{"formula": "TmZn (CsCl type)", "source": "measured", "Curie temperature [K]": 8.2}
{"formula": "MnSi (P213, film, B20, epitaxial film on Si(111), approximate)", "source": "measured", "Curie temperature [K]": 43}
{"formula": "DyAlNi", "source": "measured", "Curie temperature [K]": 29}
{"formula": "La0.7Ca0.3MnO3 (at 1610 Oe)", "source": "measured", "Curie temperature [K]": 200}